Th (Fm-3m, fcc, for N) by measurement -> diffusion prefactor D0 0.0021 cm²/s
Fe (polycrystal, for N, 253 to 433 K) by measurement -> diffusion prefactor D0 0.005 cm²/s